Experiments find that FeZn(SO4)2(OH)(H2O)7 (P21/c, at 589 nm, zincobotryogen, greatest principal value) has a refractive index of 1.587.
Experiment gives K6Gd4(SO4)9(H2O)8 (at 589 nm, middle principal value) a refractive index of 1.555.
Experiment gives InSb (at 5313 nm, 5 K) a refractive index of 4.
Experiments find that BaPt(CN)4(H2O)4 (at 589.6 nm, monoclinic, yellow) has a refractive index of 1.6704.